{"formula": "CuFeO2 (R-3m, F5_1 type)", "source": "lab-measured", "unit cell": "a = 3.04 Å, c = 17.12 Å"}
{"formula": "Nd6CdGe2S14 (rhombohedral)", "source": "lab-measured", "unit cell": "a = 10.154 Å"}
{"formula": "Cd0.7Fe1.3SnS4 (Fd-3m, spinel)", "source": "lab-measured", "unit cell": "a = 10.54 Å"}
{"formula": "Rh3Sc (Pm-3m, Cu3Au type)", "source": "lab-measured", "unit cell": "a = 3.9 Å"}
{"formula": "Th3(SO4)6(H2O)7 (P42/nmc)", "source": "lab-measured", "unit cell": "a = 25.89 Å, c = 9.08 Å"}
{"formula": "NH4H2PO4 (I-42d, tetragonal)", "source": "lab-measured", "unit cell": "c = 7.58 Å"}
{"formula": "Pb0.99Cd0.01Te (Fm-3m, powder, rock salt, nominal composition, doped with 0.055 mol% PbI2, 298 K)", "source": "lab-measured", "unit cell": "a = 6.466 Å"}
{"formula": "Co7W6 (hR13)", "source": "lab-measured", "unit cell": "a = 4.73 Å"}